Laboratory data

Al0.73Sc0.27N (P63mc, film, wurtzite, film on Mo/AlN/Si substrate, anomalous high-temperature branch, oxygen-containing atmosphere, along c, 973 to 1273 K) | measured | linear thermal expansion coefficient 14 10⁻⁶/K
B4C (298 to 2273 K) | measured | linear thermal expansion coefficient 6.5 10⁻⁶/K
TiO2 (P42/mnm, rutile, along c, 298 K) | measured | linear thermal expansion coefficient 8.7 10⁻⁶/K
LiGaO2 (orthorhombic, along b) | measured | linear thermal expansion coefficient 9 10⁻⁶/K
WO3 (orthorhombic, along b, 753 to 953 K) | measured | linear thermal expansion coefficient -1.3 10⁻⁶/K
Bi (approximate value, 298 K) | measured | linear thermal expansion coefficient 13 10⁻⁶/K
Mg (P63/mmc, hcp (A3), in the basal plane, 600 K) | measured | linear thermal expansion coefficient 28 10⁻⁶/K
SiO2 (low quartz, in the basal plane, 273 to 393 K) | measured | linear thermal expansion coefficient 14 10⁻⁶/K
NiPt(CN)6 (powder, Prussian Blue analogue, 100 to 400 K) | measured | linear thermal expansion coefficient -1 10⁻⁶/K
Si3N4 (γ, 298 K) | measured | linear thermal expansion coefficient 3.9 10⁻⁶/K
Be (298 K) | measured | linear thermal expansion coefficient 12 10⁻⁶/K
BaGdCoCuO6 (double perovskite, oxygen-deficient (O6-delta), low-temperature range, 373 to 623 K) | measured | linear thermal expansion coefficient 14 10⁻⁶/K